{"formula": "Mg0.8Fe0.2SiO3 (orthorhombic pyroxene, 298 K)", "source": "measured", "elastic constant C12 [GPa]": 71}
{"formula": "NaF (villiaumite, 298 K)", "source": "measured", "elastic constant C12 [GPa]": 24.3}
{"formula": "W (adiabatic, 298 K)", "source": "measured", "elastic constant C12 [GPa]": 205}
{"formula": "Si (diamond structure, 298 K)", "source": "measured", "elastic constant C12 [GPa]": 63.93}
{"formula": "Au", "source": "measured", "elastic constant C12 [GPa]": 163.8}
{"formula": "SiC (F-43m, 3C)", "source": "measured", "elastic constant C12 [GPa]": 142}
{"formula": "K2.89Li1.55Nb5.11O15 (tetragonal, constant electric field)", "source": "measured", "elastic constant C12 [GPa]": 74}
{"formula": "Cr2O3 (R-3c, 298 K)", "source": "measured", "elastic constant C12 [GPa]": 148}
{"formula": "MnO (Fm-3m, manganosite, 298 K)", "source": "measured", "elastic constant C12 [GPa]": 114.9}
{"formula": "ZnS (cubic)", "source": "measured", "elastic constant C12 [GPa]": 62.7}
{"formula": "Mg1.8Fe0.2SiO4 (Fd-3m, ringwoodite, hydrous, about 1 wt% H2O, 298 K)", "source": "measured", "elastic constant C12 [GPa]": 115}
{"formula": "Na (298 K)", "source": "measured", "elastic constant C12 [GPa]": 6.33}
{"formula": "K (298 K)", "source": "measured", "elastic constant C12 [GPa]": 3.18}
{"formula": "Cu0.926Al0.074 (α, adiabatic, 298 K)", "source": "measured", "elastic constant C12 [GPa]": 121}
{"formula": "CaO (Fm-3m, NaCl type, 298 K)", "source": "measured", "elastic constant C12 [GPa]": 59}
{"formula": "O2 (γ, 54 K)", "source": "measured", "elastic constant C12 [GPa]": 2.06}
{"formula": "Pb (adiabatic, 0 K)", "source": "measured", "elastic constant C12 [GPa]": 45.4}
{"formula": "BaSO4 (barite, 298 K)", "source": "measured", "elastic constant C12 [GPa]": 46.14}
{"formula": "Ag", "source": "measured", "elastic constant C12 [GPa]": 97.33}
{"formula": "TiB2", "source": "measured", "elastic constant C12 [GPa]": 48}
{"formula": "Fe0.94Si0.06 (cubic, 298 K)", "source": "measured", "elastic constant C12 [GPa]": 135.5}
{"formula": "AlSb (F-43m, zincblende, 300 K)", "source": "measured", "elastic constant C12 [GPa]": 44.25}
{"formula": "CdTe (F-43m, zinc blende)", "source": "measured", "elastic constant C12 [GPa]": 36.5}
{"formula": "Li (155 K)", "source": "measured", "elastic constant C12 [GPa]": 11.76}